Experimental results

- Pt5Zn21 (γ, γ-brass, high-temperature phase): unit cell (lab-measured) a = 18.08 Å
- Pb8Ca2(PO4)4(SiO4)2 (P63/m, apatite): unit cell (lab-measured) a = 9.734 Å, c = 7.203 Å
- AlPO4 (berlinite (trigonal)): unit cell (lab-measured) a = 4.943 Å
- Na0.48Bi0.48Ca0.04Ti0.96Hf0.04O3 (R3c, ceramic, rhombohedral perovskite R3c, nominal composition, coexisting with P4bm phase, 298 K): unit cell (lab-measured) a = 5.497 Å, c = 13.478 Å
- Cu2HgSiS4 (orthorhombic): unit cell (lab-measured) b = 6.478 Å
- Li3Sc2(PO4)3 (α, monoclinic, c unique axis): unit cell (lab-measured) a = 8.853 Å, b = 12.273 Å, c = 8.802 Å
- (NH4)3TiF7 (P4/mbm, K3SiF7 type): unit cell (lab-measured) a = 8.33 Å, c = 5.96 Å
- Mg3Sb2: unit cell (lab-measured) a = 4.57 Å, c = 7.22 Å
- YBa1.6Eu0.4Cu3O7 (nominal composition): unit cell (lab-measured) a = 3.829 Å, b = 3.884 Å, c = 11.651 Å
- Fe16N2 (α''): unit cell (lab-measured) a = 5.72 Å, c = 6.292 Å
- LaSi2 (GdSi2 type, along a): unit cell (lab-measured) a = 4.271 Å
- Mg2CO3(OH)2(H2O)3 (artinite): unit cell (lab-measured) a = 16.56 Å, b = 3.15 Å, c = 6.22 Å
- CeSb (Fm-3m, rock salt): unit cell (lab-measured) a = 6.41 Å
- Pb6Bi2S9 (heyrovskyite): unit cell (lab-measured) a = 13.719 Å
- Fe24Si4O43(OH)2 (powder, macaulayite, natural mineral, some Al for Fe): unit cell (lab-measured) a = 5.038 Å, b = 8.726 Å, c = 36.34 Å
- CsVF4 (tetragonal, 298 K): unit cell (lab-measured) a = 7.76 Å
- Cu3SmS3 (monoclinic): unit cell (lab-measured) a = 6.55 Å, b = 7.22 Å, c = 7 Å
- U2Ni2InH1.9 (P4/mbm, powder, Mo2FeB2 type): unit cell (lab-measured) a = 7.547 Å, c = 3.662 Å
- PtSe2 (P-3m1, CdI2 type, 1219 K): unit cell (lab-measured) a = 3.748 Å, c = 5.141 Å
- MoO3 (orthorhombic, 298 K): unit cell (lab-measured) a = 13.825 Å, b = 3.694 Å, c = 3.954 Å
- SiC (hexagonal polytypes): unit cell (lab-measured) a = 3.078 Å
- Ca5(SiO4)1.5(SO4)1.5F (P63/m, fluorellestadite): unit cell (lab-measured) a = 9.485 Å, c = 6.916 Å
- Au0.25Rh0.75 (Fm-3m, film, fcc, metastable solid solution, ion-beam mixed multilayers (400 keV Kr+, 77 K)): unit cell (lab-measured) a = 3.914 Å
- CsGaSnS4 (α, orthorhombic): unit cell (lab-measured) b = 7.385 Å